Experiment gives Nb5Mo20Re30Ru35Rh10 (P63/mmc, hcp) a superconducting temperature of 5.46 K.
Experiment gives Sr0.1Bi2Se3 (zero field, before irradiation) a superconducting temperature of 3 K.
Experiment gives PbMo6S8 (R-3, polycrystal, Chevrel phase, nominal composition) a superconducting temperature of 13.2 K.
Experiments find that BSr2Ca3Cu4O11 (B-1234, highest reported, ideal formula) has a superconducting temperature of 110 K.
Experiment gives Bi2.2Sr2Ca0.8Cu2O8 (orthorhombic, unspecified oxygen excess) a superconducting temperature of 84 K.
Experiments find that Mo3P (body-centred tetragonal) has a superconducting temperature of 5.3 K.
Experiment gives Zr (bulk, at one atmosphere) a superconducting temperature of 0.6 K.
Experiment gives Tl (pure crystalline metal) a superconducting temperature of 2.39 K.
Experiments find that Ti0.64Nb0.36 (cold-worked >97% monofilament) has a superconducting temperature of 9 K.
Experiment gives La (fcc (β)) a superconducting temperature of 6.3 K.
Experiments find that La2C3 (I-43d, powder, prepared from LaC1.52 feed) has a superconducting temperature of 12 K.
Experiment gives TiC (Fm-3m, NaCl type, 2% vacancies) a superconducting temperature of 3.4 K.
Experiment gives La (β) a superconducting temperature of 5.91 K.
Experiment gives Gd2Ba3Cu5O11 (Pmm2, maximum Tc, oxygen content 11-δ) a superconducting temperature of 16 K.
Experiments find that TaSe3 (pure, before hydrazine intercalation) has a superconducting temperature of 2.2 K.
Experiments find that HgBa2CuO4 (Hg1201, as synthesized, oxygen content variable) has a superconducting temperature of 94 K.
Experiments find that RhCr3 (Pm-3n, A15) has a superconducting temperature of 0.073 K.
Experiments find that U0.985Th0.015Be13 (polycrystal) has a superconducting temperature of 0.52 K.
Experiment gives TaNb2HfZrTi (Im-3m, polycrystal, bcc, arc-melted) a superconducting temperature of 7.85 K.
Experiments find that YBa2Cu3O7 (film, onset, polycrystalline sputtered film on R-sapphire, zero resistance only at 70 K) has a superconducting temperature of 94 K.
Experiment gives Mo0.09Ti0.91 (bcc, metastable) a superconducting temperature of 3.09 K.
Experiment gives U2PtC2 (U2IrC2 type) a superconducting temperature of 1.5 K.
Experiment gives Ba(Fe0.92Co0.08)2As2 (as-grown, not annealed) a superconducting temperature of 20 K.
Experiment gives Bi2Sr2CaCu2O8 (nominal oxygen) a superconducting temperature of 85 K.